Laboratory data

- Al2O3 (ceramic, 99.5% alumina, sintered, not fully dense, 1073 K): thermal conductivity (lab-measured) 7.11 W/(m K)
- MgO (298 K): thermal conductivity (lab-measured) 42 W/(m K)
- Ti: thermal conductivity (lab-measured) 15.6 W/(m K)
- Ba7.93Ga17.13Si28.72 (1.1e+21 carriers per cm³, type I clathrate, total, 298 K): thermal conductivity (lab-measured) 1.95 W/(m K)
- Si0.7Ge0.3 (approximate, 298 K): thermal conductivity (lab-measured) 5 W/(m K)
- HfN: thermal conductivity (lab-measured) 21.65 W/(m K)
- Be (P63/mmc, polycrystal, hcp α, 99.9% pure, 1200 K): thermal conductivity (lab-measured) 85 W/(m K)
- Co (hcp): thermal conductivity (lab-measured) 96 W/(m K)
- Zn: thermal conductivity (lab-measured) 128 W/(m K)
- Cr1.5V0.5AlC (211 MAX phase): thermal conductivity (lab-measured) 15 W/(m K)
- Au0.85Ni0.15 (273 K): thermal conductivity (lab-measured) 52 W/(m K)
- InP (298 K): thermal conductivity (lab-measured) 67 W/(m K)
- Sn (273 K): thermal conductivity (lab-measured) 66.058 W/(m K)
- ZrC (cubic): thermal conductivity (lab-measured) 21 W/(m K)
- P (white, solid at melting point, 317.2 K): thermal conductivity (lab-measured) 0.226 W/(m K)
- C (monolayer, graphene, single layer, CVD grown, in the basal plane): thermal conductivity (lab-measured) 2500 W/(m K)
- Pt (1000 K): thermal conductivity (lab-measured) 78.6 W/(m K)
- SiC (α, 298 K): thermal conductivity (lab-measured) 500 W/(m K)
- Al6Si2O13 (ceramic, mullite, corrected to zero porosity, 1273 K): thermal conductivity (lab-measured) 3.97 W/(m K)
- Ag (fcc): thermal conductivity (lab-measured) 410 W/(m K)
- Al2O3 (in the basal plane, 573 K): thermal conductivity (lab-measured) 16.5 W/(m K)
- Ti (highest-purity specimen, 300 K): thermal conductivity (lab-measured) 21 W/(m K)
- ZrO2 (Fm-3m, fluorite): thermal conductivity (lab-measured) 2.1 W/(m K)
- MgO (293 K): thermal conductivity (lab-measured) 40.6 W/(m K)
- Gd2O3 (1273 K): thermal conductivity (lab-measured) 2.1 W/(m K)
- Si0.8Ge0.2 (polycrystal, nanostructured, spark plasma sintered, 9 nm grains, 298 K): thermal conductivity (lab-measured) 2.4 W/(m K)
- Fe (commercial purity, typical): thermal conductivity (lab-measured) 72.7 W/(m K)
- B12As2 (film, icosahedral (rhombohedral), CVD film on 6H-SiC, grown at 1275 C, 298 K): thermal conductivity (lab-measured) 15.3 W/(m K)
- Mg3Si2O5(OH)4 (lizardite, 298 K): thermal conductivity (lab-measured) 2.33 W/(m K)
- CaO (at theoretical density, 373 K): thermal conductivity (lab-measured) 15.23 W/(m K)
- Pt (173 K): thermal conductivity (lab-measured) 73.3 W/(m K)
- ZrO2 (typical value, 373.2 K): thermal conductivity (lab-measured) 1.8 W/(m K)